| compound | cohesive energy [kJ/mol], experimental |
|---|---|
| Co (atomization enthalpy at 0 K, 0 K) | 427 |